According to lab measurements, CuHo3SnS7 (hexagonal) has a unit cell of a = 9.653 Å, c = 6.173 Å. In the laboratory, Ba0.6K0.4BiO2.879 (polycrystal, cubic perovskite) shows a unit cell of a = 4.296 Å. According to lab measurements, Tb2O3 (Ia-3, D5_3 (bixbyite type)) has a unit cell of a = 10.7 Å. According to lab measurements, Hg3SO4O2 (P3121, schuetteite) has a unit cell of a = 7.07 Å, c = 10.05 Å. In the laboratory, HoRb(PO3)4 (type IV) shows a unit cell of a = 10.266 Å, b = 8.853 Å, c = 10.953 Å. In the laboratory, (SbO)2WO4 (tungstibite) shows a unit cell of a = 8.59 Å, b = 9.58 Å, c = 6.12 Å. According to lab measurements, AgYSe2 (orthorhombic, AgErSe2 type) has a unit cell of a = 4.23 Å, b = 6.95 Å, c = 13.84 Å. According to lab measurements, EuSO4 (powder) has a unit cell of c = 6.861 Å.